Laboratory data

UO2 (hyperstoichiometric UO2+x, large x or low temperature, for O) was studied experimentally, and its interstitial migration energy equals 0.52 eV. As measured, Si (interstitial 3d impurity, migration enthalpy from diffusion, for Mn) is found to have an interstitial migration energy of 0.7 eV. As measured, AgBr (cation interstitial, for Ag) is found to have an interstitial migration energy of 0.28 eV. As measured, AgBr (non-colinear interstitialcy jump, for Ag) is found to have an interstitial migration energy of 0.225 eV. W (for W) was studied experimentally, and its interstitial migration energy equals 0.054 eV. As measured, Al (for Al) is found to have an interstitial migration energy of 0.115 eV. As measured, Pt (fcc, self-interstitial, for Pt) is found to have an interstitial migration energy of 0.063 eV. CaF2 (noncollinear interstitialcy, for F) was studied experimentally, and its interstitial migration energy equals 0.79 eV. As measured, AgI (α, for Ag) is found to have an interstitial migration energy of 0.14 eV. Ni (for Ni) was studied experimentally, and its interstitial migration energy equals 0.14 eV. As measured, Fe (α, bcc, for Fe) is found to have an interstitial migration energy of 0.3 eV. Zr (P63/mmc, hcp, self-interstitial, stage I after low-temperature irradiation, for Zr) was studied experimentally, and its interstitial migration energy equals 0.26 eV.